compound	bond length (experimental) [Å]
Lu2SiO5 (C2/c, monoclinic C2/c, mean over 6-coordinate Lu(II) site, for Lu-O)	2.229
Mn5(OH)2(SiO4)2 (mean Si-O distance in the silicate tetrahedra, for Si-O)	1.627
SrTi(PO4)2 (C2/c, shortest of several distances, for P-O, 298 K)	1.504
VO2 (mean metal-ligand distance, 6-coordinate, for V-O)	1.93
FeTiH (β, orthorhombic, for Fe-H)	1.579
B (α-rhombohedral (R-12), intericosahedral two-center bond, for B-B)	1.67
Er2Si2O7 (RE Di D, mean over SiO4 tetrahedron, for Si-O)	1.62
ZnO (P63mc, wurtzite, for Zn-O)	1.98